{"formula": "Ag (99.9% purity, 293 K)", "source": "lab-measured", "density [kg/m³]": 10500}
{"formula": "W", "source": "lab-measured", "density [kg/m³]": 19200}
{"formula": "Cs (300 K)", "source": "lab-measured", "density [kg/m³]": 1866}
{"formula": "In (face-centered tetragonal, 293 K)", "source": "lab-measured", "density [kg/m³]": 7280}
{"formula": "FeS (293 K)", "source": "lab-measured", "density [kg/m³]": 4740}
{"formula": "Te (hexagonal)", "source": "lab-measured", "density [kg/m³]": 6247}
{"formula": "AlAs (4 K)", "source": "lab-measured", "density [kg/m³]": 3760}
{"formula": "Bi (rhombohedral, solid at the melting point)", "source": "lab-measured", "density [kg/m³]": 9701}
{"formula": "Cu (approximate, building-grade material)", "source": "lab-measured", "density [kg/m³]": 8940}
{"formula": "Al68.7Pd21.7Mn9.6 (icosahedral quasicrystal)", "source": "lab-measured", "density [kg/m³]": 5088}
{"formula": "K (200 K)", "source": "lab-measured", "density [kg/m³]": 882}
{"formula": "Eu (bcc, 297 K)", "source": "lab-measured", "density [kg/m³]": 5244}
{"formula": "KCr(SO4)2(H2O)12 (cubic, 298 K)", "source": "lab-measured", "density [kg/m³]": 1826}
{"formula": "InAs (zincblende, 298 K)", "source": "lab-measured", "density [kg/m³]": 5700}
{"formula": "Sb", "source": "lab-measured", "density [kg/m³]": 6760}
{"formula": "Ni (273 K)", "source": "lab-measured", "density [kg/m³]": 8930}